Laboratory data

Cs2CdCoF6 (R-3m, 12L elpasolite, Cs2NaCrF6 type) by measurement -> unit cell a = 6.29 Å
Cs3Sb (bcc, disordered cell, material scraped from photoemissive film) by measurement -> unit cell a = 4.56 Å
Cu2ZnSiSe4 (orthorhombic, wurtzite-derived) by measurement -> unit cell b = 6.73 Å
Fe0.497Co0.503 (Pm-3m, B2, 298 K) by measurement -> unit cell a = 2.86 Å
Cs3Rh(NO2)6 (cubic) by measurement -> unit cell a = 11.3 Å
EuOs4Sb12 (Im-3, filled skutterudite) by measurement -> unit cell a = 9.32 Å
Ag8SiS6 (cubic) by measurement -> unit cell a = 21 Å
BaNH (cubic) by measurement -> unit cell a = 5.85 Å
Nd2(WO4)3 by measurement -> unit cell a = 7.75 Å, b = 11.63 Å, c = 11.51 Å
BAs (1168.4 K) by measurement -> unit cell a = 4.8 Å
Ca5(PO4)3F (P63/m, fluorapatite) by measurement -> unit cell a = 9.36 Å
Ba3Ce2(CO3)5F2 (cebaite-(Ce), monoclinic) by measurement -> unit cell a = 21.43 Å, b = 5.03 Å, c = 13.24 Å